Co (given as specific gravity, 293 K) | measured | density 8.9 g/cm³
EuF2 (cubic) | measured | density 6.5 g/cm³
Ba(La0.5Re0.5)O3 (perovskite-type) | measured | density 7.314 g/cm³
CaCO3 (powder, ground heavy calcium carbonate filler) | measured | density 2.71 g/cm³
Er3Al5O12 (garnet) | measured | density 6.43 g/cm³
Pd9Te4 (P21/c, telluropalladinite, calculated from cell) | measured | density 10.64 g/cm³
Al (from specific gravity, 293 K) | measured | density 2.7 g/cm³
Ga2O3 (beta) | measured | density 5.88 g/cm³
NaGe (P21/c, monoclinic) | measured | density 3.14 g/cm³
Ba3Mg2Fe24O41 (Z-type hexaferrite) | measured | density 5.23 g/cm³
Co3S4 (linnaeite) | measured | density 4.6 g/cm³
SrSO4 (Pnma, celestite, calculated from X-ray cell) | measured | density 3.971 g/cm³